Y3Ru4Ge13 has no energy gap: it is a metal. URuGa has an energy gap of 0 eV. It is a metal. What is the energy gap of Rh3Te4? It has none, as it is a metal. RhZr is a metallic conductor, and has no energy gap.